As measured, UO2 (533 K) is found to have a thermal conductivity of 5.02 W/(m K).
As measured, Bi (500 K) is found to have a thermal conductivity of 6.6 W/(m K).
SiO2 (α-quartz, in the basal plane, 273 K) was studied experimentally, and its thermal conductivity equals 7.11 W/(m K).
C (polycrystal, pyrolytic graphite, perpendicular to deposition surface, along c, 303 K) was studied experimentally, and its thermal conductivity equals 0.9 W/(m K).